Experimental results

[measured] CaEr2Se4 (rhombohedral): density = 5.9 g/cm³
[measured] Ni2(CO3)(OH)2(H2O) (otwayite, measured specific gravity): density = 3.4 g/cm³
[measured] ZrI4 (Pa-3, cubic): density = 4.8 g/cm³
[measured] Ni2P (hexagonal): density = 7.3 g/cm³
[measured] Li (295 K): density = 0.54 g/cm³
[measured] Na2SO4 (298 K): density = 2.7 g/cm³
[measured] Al6Si2O13 (Pbam, mullite): density = 3 g/cm³
[measured] CaFe(SiO3)2 (C2/c, hedenbergite (diopside type), 298 K): density = 3.6 g/cm³
[measured] KAlSi3O8 (orthoclase): density = 2.5 g/cm³
[measured] W0.75Re0.25 (25 wt% Re alloy): density = 20 g/cm³
[measured] Mo (initial density of shock samples): density = 10 g/cm³
[measured] Cu2(AsO4)(OH) (olivenite): density = 4.3 g/cm³
[measured] Cu5Si (cubic): density = 7.9 g/cm³
[measured] MgCO3 (magnesite, specific gravity of mineral crystals): density = 3 g/cm³
[measured] ZnAl2O4 (Fd-3m, spinel, natural mineral, specific gravity): density = 4.6 g/cm³
[measured] SrMoO4 (tetragonal, 298 K): density = 4.7 g/cm³